Values from experiment

Q: What Seebeck coefficient has been measured for TiS2 (P-3m1, 2e+20 carriers per cm³, CdI2 type, n-type, unintentionally doped, in the basal plane, 298 K)?
A: -250 μV/K.